Researchers measured Ca4Al2Fe2O10 (at 589 nm, least principal value) and found that its refractive index is 1.96.

When BeAl2O4 (at 589 nm, chrysoberyl, birefringent, single value) is measured, the refractive index is 1.75.

When Nb2O5 (film, at 500 nm) is measured, the refractive index is 2.32.

When NaNdSiO4 (at 589 nm, least principal value) is measured, the refractive index is 1.861.

Researchers measured CaB2Si2O8 (at 405 nm, danburite, middle principal value) and found that its refractive index is 1.648.

Researchers measured CrF3 (at 589 nm, middle principal value) and found that its refractive index is 1.568.

When Ag (at 10000 nm, 300 K) is measured, the refractive index is 8.22.

When GaSb (at photon energy near the band gap, 300 K) is measured, the refractive index is 4.

Researchers measured ThSiO4 (at 589 nm, huttonite, middle principal value) and found that its refractive index is 1.9.

Researchers measured NaBSi3O8 (at 589 nm, reedmergnerite, least principal value) and found that its refractive index is 1.554.

When KBF4 (Pnma, at 589 nm, orthorhombic, middle principal value) is measured, the refractive index is 1.3245.

When Si (at 457.9 nm) is measured, the refractive index is 4.595.

Researchers measured PtBr2I2 (at 589 nm, least principal value) and found that its refractive index is 2.01.

When Mg (P63/mmc, at 589 nm, hcp (A3)) is measured, the refractive index is 0.37.

When Mg0.4Fe1.6SiO4 (Pnma, at 589 nm, olivine, natural mineral, minor Mn and Ca, greatest principal value) is measured, the refractive index is 1.84.

When Na2Al2Si3O10(H2O)2 (at 589 nm, natrolite, single listed value) is measured, the refractive index is 1.48.